Mn (atomisation enthalpy at 298 K, 298 K) by measurement -> cohesive energy 279 kJ/mol
Am (standard enthalpy of vaporization to atoms) by measurement -> cohesive energy 284 kJ/mol